Values from experiment

By experiment, one obtains for SiC (α, n_infinity, electronic long-wavelength limit, along c) a refractive index of 2.596. Measurements on Be2BO3(OH) (at 589 nm, hambergite, mean of principal indices) yield a refractive index of 1.587. By experiment, one obtains for Ca6Si6O17(OH)2 (xocotlite, monoclinic) a refractive index of 1.583. Measurements on SiC yield a refractive index of 2.68. By experiment, one obtains for Ca2Al1.5Mn1.5(SiO4)3OH (at 589 nm, piemontite, least principal value) a refractive index of 1.762. By experiment, one obtains for LiNbO3 (at 1000 nm, in the basal plane) a refractive index of 2.249. By experiment, one obtains for Na2CaPO4F (at 589 nm, nacaphite, middle principal value) a refractive index of 1.515. Measurements on PbSO4 (Pnma, at 589 nm, anglesite, greatest principal value, 293 K) yield a refractive index of 1.8947. Measurements on Na2SO4 (at 589 nm, thenardite, greatest principal value) yield a refractive index of 1.484. Measurements on CuBr (at 10600 nm, cubic) yield a refractive index of 1.97. Measurements on Na4AlBeSi4O12Cl (at 589 nm, tugtupite, mean index) yield a refractive index of 1.5. By experiment, one obtains for ZnO (film, at 633 nm, polycrystalline film) a refractive index of 2. By experiment, one obtains for Be2SiO4 (R-3, at 589 nm, phenakite, relative to air, along c) a refractive index of 1.6692. By experiment, one obtains for LiRbB4O7 (at 587.5 nm, middle principal value, 298 K) a refractive index of 1.5383. By experiment, one obtains for Al (at 539.1 nm) a refractive index of 0.944. By experiment, one obtains for Mn3Al2Si3O12 (at 589 nm, spessartine) a refractive index of 1.811. By experiment, one obtains for PbCO3 (at 589 nm, cerussite, single listed value) a refractive index of 2.08. By experiment, one obtains for Cu3(CO3)2(OH)2 (at 589 nm, azurite, single listed index) a refractive index of 1.76. Measurements on NaAl(SiO3)2 (at 589 nm, middle principal value) yield a refractive index of 1.659. By experiment, one obtains for TiO2 (Pbca, at 589 nm, brookite, yellow light, middle principal value) a refractive index of 2.586. Measurements on CoSO4(H2O)6 (at 589 nm, middle principal value) yield a refractive index of 1.495. Measurements on KGd(WO4)2 (at 1070 nm, monoclinic, greatest principal value) yield a refractive index of 2.049. Measurements on Ca2As2O7(H2O)3 (haidingerite) yield a refractive index of 1.6. By experiment, one obtains for Li2SiO3 (at 589 nm, in the basal plane) a refractive index of 1.591. Measurements on NH4H2PO4 (n0) yield a refractive index of 1.53. By experiment, one obtains for Ca5CO3(SiO4)2 (at 589 nm, α, orthorhombic, greatest principal value) a refractive index of 1.68. By experiment, one obtains for Sr0.5Ba0.5Nb2O6 (at 633 nm, tungsten bronze, in the basal plane) a refractive index of 2.3123. By experiment, one obtains for CaS2O6(H2O)4 (at 486 nm, rhombohedral, in the basal plane) a refractive index of 1.558. Measurements on ZnS (polycrystal, pressed powder, infrared, 1.8-8.0 um window range) yield a refractive index of 2.2. Measurements on LiNbO3 (at 3391.3 nm, grown from congruent melt, Li/Nb = 0.946, along c, 293 K) yield a refractive index of 2.0822. By experiment, one obtains for S (Fddd, at 589 nm, alpha orthorhombic, greatest principal value, 298 K) a refractive index of 2.2454. Measurements on W (at 580 nm, thin-film databook value) yield a refractive index of 2.76.